Measured properties

UVO5 (shortest bond, in uranyl group, for U-O) by measurement -> bond length 2.05 Å
Al(OH)3 (hydrargillite, for Al-O) by measurement -> bond length 1.85 Å
Sr2CuF6 (P-4b2, powder, Cu(1) site, for Cu-F) by measurement -> bond length 1.79 Å
Bi2Se3 (shorter of two intralayer bonds, for Bi-Se) by measurement -> bond length 2.86 Å
Ce2(OH)4SO4(H2O)2 (powder, shortest rare earth-hydroxyl oxygen distance, for Ce-O) by measurement -> bond length 2.38 Å
MnAs (P63/mmc, NiAs type, for Mn-Mn) by measurement -> bond length 2.84 Å
Na3RhH6 (for Rh-H) by measurement -> bond length 1.67 Å
NiSb2 (four of the six metal-anion bonds, for Ni-Sb, 298 K) by measurement -> bond length 2.55 Å
RbBr (for Rb-Br) by measurement -> bond length 3.43 Å
KAl(MoO4)2 (P-3m1, for K-O) by measurement -> bond length 2.851 Å
Eu2SiO4 (Pnma, β, orthorhombic Pnma, average over 10-coordinate Eu1 site, for Eu-O) by measurement -> bond length 2.86 Å
KMnF4 (long equatorial bond, first Mn site, for Mn-F, 19.1 K) by measurement -> bond length 2.102 Å
N2H5Cl (Fdd2, orthorhombic, for N-N) by measurement -> bond length 1.45 Å
Ba2YCu3O7 (Pmmm, orthorhombic, Cu(1)-O(1), chain copper site, for Cu-O, 298 K) by measurement -> bond length 1.846 Å
Ca2MgSi2O7 (P-421m, åkermanite, for Si-O) by measurement -> bond length 1.63 Å
MnF3 (shortest bonds of distorted octahedron, for Mn-F) by measurement -> bond length 1.79 Å
(NH4)2SiP4O13 (mean of six Si-O in SiO6 octahedron, for Si-O) by measurement -> bond length 1.771 Å
H2SeO3 (middle of three Se-O bonds, for Se-O) by measurement -> bond length 1.75 Å
CsMnF4(H2O)2 (C2/c, monoclinic, C2/c, for Mn-F) by measurement -> bond length 1.847 Å
AgO (monoclinic, Ag(I)-O, two collinear bonds, for Ag-O) by measurement -> bond length 2.18 Å
TlSe (Tl(III)-Se in chains, for Tl-Se) by measurement -> bond length 2.68 Å
BrF4Sb2F11 (average of four short bonds, for Br-F) by measurement -> bond length 1.81 Å
EuGdCuTe3 (Pnma, average over coordination polyhedron, for Cu-Te) by measurement -> bond length 2.666 Å
Ti2O3 (R-3c, corundum type, mean over coordination polyhedron, for Ti-O) by measurement -> bond length 2.046 Å
Kr (fcc, extrapolated to 0 K and zero pressure, for Kr-Kr, 0 K) by measurement -> bond length 4.01 Å
Ba1.14Mo8O16 (triclinic, Mo(1)-Mo(2'), distorted clusters, for Mo-Mo) by measurement -> bond length 2.546 Å
Sr2MnGaO4.78F1.22 (P4/mmm, powder, tetragonal perovskite, equatorial, for Mn-O) by measurement -> bond length 1.9278 Å
Tc (for Tc-Tc) by measurement -> bond length 2.7 Å
CaAl2Si6O16(H2O)4 (yugawaralite, mean over one SiO4 tetrahedron, for Si-O) by measurement -> bond length 1.62 Å
Tc (to 6 neighbours in adjacent layers, for Tc-Tc, 298 K) by measurement -> bond length 2.706 Å
Cu(NO3)2 (O at 2.5 A from Cu, for N-O) by measurement -> bond length 1.15 Å
KCuF3 (I4/mcm, tetragonal distorted perovskite, medium bond of Jahn-Teller distorted octahedron, for Cu-F) by measurement -> bond length 1.96 Å